By experiment, one obtains for Ag (from single-crystal elastic constants, 650 K) a bulk modulus of 95.3 GPa.
By experiment, one obtains for MgAl2O4 (spinel, adiabatic, from single-crystal constants, 298 K) a bulk modulus of 197.9 GPa.